Measured properties

Cr (bcc) | experimental | vacancy migration energy 0.95 eV
Pt | experimental | vacancy migration energy 1.4 eV
MgO (slower-moving vacancy species, sublattice not stated; from loop growth rate above about 900 K) | experimental | vacancy migration energy 2.03 eV
Fe (α (bcc), paramagnetic) | experimental | vacancy migration energy 0.65 eV
NaBr (cation vacancy, migration enthalpy, for Na) | experimental | vacancy migration energy 0.78 eV
NaI (for I) | experimental | vacancy migration energy 0.77 eV
TlCl (for Tl, 473 to 603 K) | experimental | vacancy migration energy 0.44 eV
NaCl (sulphide-doped crystals, for Cl) | experimental | vacancy migration energy 1.24 eV